Experimental results

As measured, AlP (F-43m, zincblende, for Al-P) is found to have a bond length of 2.37 Å. Tl0.96Ba2Nd0.2Ca0.8Cu2O6.86 (equatorial Cu-O(1), for Cu-O) was studied experimentally, and its bond length equals 1.93 Å. As measured, Ba7.4Eu0.6Ge43 (type-I clathrate, Eu guest to nearest cage atom, high-pressure synthesised, for Eu-Ge) is found to have a bond length of 3.376 Å. S2N2 (P21/c, for S-N, 143 K) was studied experimentally, and its bond length equals 1.654 Å. As measured, KH2PO4 (orthorhombic, P-OH bond, for P-O) is found to have a bond length of 1.583 Å. As measured, Gd3Al5O12 (Ia-3d, garnet, dodecahedral site, shorter of two distances, for Gd-O) is found to have a bond length of 2.335 Å. MgAl3BSiO9 (Pnma, grandidierite, mean over SiO4 tetrahedron, for Si-O, 298 K) was studied experimentally, and its bond length equals 1.629 Å. As measured, Na2Pd(CN)4(H2O)3 (first of two Pd environments, for Pd-C) is found to have a bond length of 2 Å.